## Mo0.4Re0.6 (P42/mnm, sigma (D8b), approximate value)
Measured results
superconducting temperature: 8.4 K

## Nb0.075Ir0.925
Measured results
superconducting temperature: 0.17 K

## Y0.84Th0.16S1.3 (Fm-3m, NaCl type)
Measured results
superconducting temperature: 1.5 K

## Ta (nearly constant from 0 to 45 GPa)
Measured results
superconducting temperature: 4.4 K

## Bi2Sr2Ca2Cu3O10 (Bi-2223, oxygen content nominal)
Measured results
superconducting temperature: 115 K

## PbTl2
Measured results
superconducting temperature: 4.1 K

## PdH0.81
Measured results
superconducting temperature: 1.3 K

## Nb2.75SnTa0.25
Measured results
superconducting temperature: 18 K

## Cd2Re2O7 (alpha-pyrochlore)
Measured results
superconducting temperature: 1 K

## SmFeAsO0.8F0.2 (polycrystal, fluorine content as listed, sintered at 1000 C)
Measured results
superconducting temperature: 56 K

## ScRu2 (P63/mmc, C14)
Measured results
superconducting temperature: 2.3 K

## Y0.2La0.2Sm0.2Dy0.2Er0.2Ba2Cu3O7 (polycrystal, approximate; oxygen content 7-delta)
Measured results
superconducting temperature: 92 K